Fe3SnN (Pm-3m) was studied experimentally, and its unit cell equals a = 3.9 Å. As measured, NiAl (Pm-3m, B2) is found to have a unit cell of a = 2.881 Å. As measured, IrTe2 (P-3m1, CdI2 type) is found to have a unit cell of a = 3.93 Å. As measured, AlN (P63mc, wurtzite, along c) is found to have a unit cell of c = 4.982 Å. As measured, Co5(OH)9Br (green cobalt hydroxybromide, double-layer structure, disordered interlayer) is found to have a unit cell of a = 3.13 Å. Ag3Sn (orthorhombic) was studied experimentally, and its unit cell equals a = 2.995 Å, b = 5.159 Å, c = 4.781 Å. Na3CuSnSe4 was studied experimentally, and its unit cell equals a = 6.808 Å, b = 10.233 Å, c = 13.033 Å. Zr4Al3 (hexagonal) was studied experimentally, and its unit cell equals a = 5.433 Å, c = 5.39 Å. As measured, CrMnFeCoNi is found to have a unit cell of a = 3.59 Å. YbCr2Al20 (Fd-3m, powder, CeCr2Al20 type) was studied experimentally, and its unit cell equals a = 14.447 Å. As measured, RuNb (Pm-3m, β austenite, B2, high-temperature phase) is found to have a unit cell of a = 3.176 Å. Tm2(SO4)3(H2O)8 (monoclinic) was studied experimentally, and its unit cell equals a = 13.428 Å, b = 6.67 Å, c = 18.124 Å. As measured, LaPb3 (Pm-3m, ordered Cu3Au type) is found to have a unit cell of a = 4.903 Å. Nd1.855Ce0.145CuO3.96 (ceramic, annealed 20 h in argon) was studied experimentally, and its unit cell equals a = 3.946 Å, c = 12.082 Å. La2Si2AlO4N3 (melilite) was studied experimentally, and its unit cell equals a = 7.835 Å, c = 5.12 Å. As measured, Eu2W3O12 (defect scheelite, Eu2W3O12 type) is found to have a unit cell of a = 7.676 Å, b = 11.463 Å, c = 11.396 Å. SmBr3 (PuBr3 type) was studied experimentally, and its unit cell equals a = 4.04 Å, b = 12.65 Å, c = 9.08 Å. Pb3Bi (P63/mmc, A3) was studied experimentally, and its unit cell equals a = 3.48 Å, c = 5.78 Å. As measured, InSe (R3m, γ) is found to have a unit cell of a = 4.001 Å. As measured, MgCa4Al4(PO4)6(OH)4(H2O)12 (montgomeryite, monoclinic) is found to have a unit cell of c = 6.25 Å. As measured, KAlSi3O8 (high sanidine) is found to have a unit cell of a = 8.564 Å, b = 13.03 Å, c = 7.175 Å. As measured, PrP (Fm-3m, NaCl type, 298 K) is found to have a unit cell of a = 5.87 Å. As measured, Sc2VRh5B2 (P4/mbm, 298 K) is found to have a unit cell of a = 9.278 Å, c = 3.095 Å. As measured, CrCl2 (powder, orthorhombic) is found to have a unit cell of a = 6.65 Å, b = 5.99 Å, c = 3.48 Å.